Experimental results

Q: What electron mobility has been measured for GaAs (medium-purity material)?
A: 0.85 m²/(V s).

Q: What electron mobility has been measured for ZnSe (cubic, 298 K)?
A: 0.052 m²/(V s).

Task: give the experimental result for PbTe (Fm-3m, NaCl type, 77 K).
Answer: electron mobility 4 m²/(V s)

Task: give the experimental result for Na (Hall).
Answer: electron mobility 0.0053 m²/(V s)

Q: What electron mobility has been measured for InP (293 K)?
A: 0.6 m²/(V s).

Task: give the experimental result for GaAs (300 K).
Answer: electron mobility 0.9 m²/(V s)